When AgCl (for In, 573 to 643 K) is measured, the activation energy of diffusion is 154.5 kJ/mol. Researchers measured Au (for Co, 1030 to 1325 K) and found that its activation energy of diffusion is 185.2 kJ/mol. Researchers measured Nb (polycrystal, for Nb, 2073 to 2273 K) and found that its activation energy of diffusion is 421.2 kJ/mol. When (ZrO2)0.905(Y2O3)0.095 (C18O2 exchange gas, for O) is measured, the activation energy of diffusion is 114 kJ/mol. Researchers measured Fe (Im-3m, α, bcc, ferromagnetic range, for Cu) and found that its activation energy of diffusion is 244.4 kJ/mol. When Mg (P63/mmc, hcp, for Mg) is measured, the activation energy of diffusion is 134.6 kJ/mol. When Fe (for Al) is measured, the activation energy of diffusion is 228.2 kJ/mol. When TiO2 (P42/mnm, rutile, undoped, about 5 kPa oxygen, for O, along c) is measured, the activation energy of diffusion is 251 kJ/mol. Researchers measured Mo (polycrystal, for Nb, 1998 to 2453 K) and found that its activation energy of diffusion is 569.4 kJ/mol. When Fe (Fm-3m, γ, fcc, for Cu) is measured, the activation energy of diffusion is 306.2 kJ/mol. When Cu (polycrystal, for Ni) is measured, the activation energy of diffusion is 231.5 kJ/mol. Researchers measured Pb (for Zn, 455 to 572 K) and found that its activation energy of diffusion is 47.3 kJ/mol. Researchers measured Co90Fe10 (Curie temperature to 1573 K, for Fe) and found that its activation energy of diffusion is 263.3 kJ/mol. When Fe (γ, for Fe, 1348 to 1613 K) is measured, the activation energy of diffusion is 283.9 kJ/mol. Researchers measured V (bcc, monovacancy term of two-exponential fit, for V) and found that its activation energy of diffusion is 283 kJ/mol. Researchers measured Fe (from Curie temperature to 900 C, for Ag) and found that its activation energy of diffusion is 277.2 kJ/mol.